Reported measurements

Experiments find that Ba4Nd2Ti3Nb2O18 (ceramic, microwave frequency) has a static permittivity of 44.6.
Experiments find that ZnS (F-43m, zincblende, Cu-doped, unilluminated, radio frequency) has a static permittivity of 8.07.
Experiment gives TiO2 (P42/mnm, rutile, at 10 MHz, along c, 298 K) a static permittivity of 160.
Experiment gives Ba2NaNb5O15 (along z, 303 K) a static permittivity of 51.